In the laboratory, Se (hexagonal) shows an electron affinity of 4.73 eV.